Laboratory data

## AlN (P63mc, wurtzite, direct, 298 K)
Measured results
band gap: 6.0 eV

## GaAs (direct, at zone centre, 300 K)
Measured results
band gap: 1.4 eV

## SiC (P63mc, 6H, indirect, 0 K)
Measured results
band gap: 3.0 eV

## In2Se3 (γ)
Measured results
band gap: 1.8 eV

## Ag2In2GeS6 (monoclinic)
Measured results
band gap: 2.3 eV

## CuInSSe (film, spray pyrolysis)
Measured results
band gap: 1.2 eV

## GaAs (bulk, listed as optical band gap)
Measured results
band gap: 1.4 eV

## InSb (low-temperature (0 K) value, listed with Varshni parameters)
Measured results
band gap: 0.2 eV

## Cd3P2 (bulk)
Measured results
band gap: 0.6 eV

## InAs0.16P0.84 (polycrystal, direct, n-type, electroreflectance, 300 K)
Measured results
band gap: 1.1 eV

## LiAgIn2GeS6 (monoclinic)
Measured results
band gap: 2.5 eV

## ReSi1.75 (indirect, optical measurements, 298 K)
Measured results
band gap: 0.1 eV

## SnWO4 (P213, β, cubic)
Measured results
band gap: 2.6 eV

## Zr3N4 (approximate value)
Measured results
band gap: 2.2 eV

## In0.47Ga0.53As (direct, lattice-matched to InP, photodetection threshold)
Measured results
band gap: 0.8 eV

## GaN (P63mc, wurtzite, 10 K)
Measured results
band gap: 3.5 eV

## HgTlS2 (conductivity)
Measured results
band gap: 1.3 eV

## GaSb
Measured results
band gap: 0.8 eV

## AlP (F-43m, zincblende, indirect, X minimum, 4 K)
Measured results
band gap: 2.5 eV

## AgGaGe1.5Se5 (orthorhombic)
Measured results
band gap: 2.0 eV

## Cu2BaSnS4 (trigonal)
Measured results
band gap: 1.9 eV

## ZnS (F-43m, zincblende, 300 K)
Measured results
band gap: 3.7 eV

## ZnS
Measured results
band gap: 3.5 eV

## CdSnP2
Measured results
band gap: 1.1 eV

## Si (indirect, 333 K)
Measured results
band gap: 1.1 eV

## CdSe (77 K)
Measured results
band gap: 1.8 eV

## CuGaSe2 (chalcopyrite, direct)
Measured results
band gap: 1.7 eV

## Nb2O5
Measured results
band gap: 3.5 eV

## InAs (9e+16 carriers per cm³, direct, n-type, from emission peak, luminescence peak, 77 K)
Measured results
band gap: 0.4 eV

## SiC (F-43m, 3C, low temperature)
Measured results
band gap: 2.4 eV

## P (monolayer, black phosphorus, electronic (quasiparticle) gap, approximate)
Measured results
band gap: 2.0 eV

## Sr3Ti2O7 (powder)
Measured results
band gap: 3.2 eV